Values from experiment

In the laboratory, NaH3(SeO3)2 (x perpendicular to b' and c', y = b', 193 K) shows a piezoelectric coefficient d25 of 17 pC/N. In the laboratory, SiO2 (quartz) shows a piezoelectric coefficient d25 of 0.67 pC/N. According to lab measurements, SiO2 (quartz) has a piezoelectric coefficient d25 of -0.727 pC/N. In the laboratory, MgSO4(H2O)7 shows a piezoelectric coefficient d25 of -2.7 pC/N.